Zr0.75Nb0.25B2 is a metallic conductor, and has no gap. ZrNb₆ is a metallic conductor, and has no gap.